Reported measurements

[measured] CaZrTi1.6Nb0.2Fe0.2O7 (polycrystal, zirconolite, octahedral Fe site, for Fe, 298 K): quadrupole splitting = 0.81 mm/s
[measured] XeF2 (solid, for Xe, 4.2 K): quadrupole splitting = 39 mm/s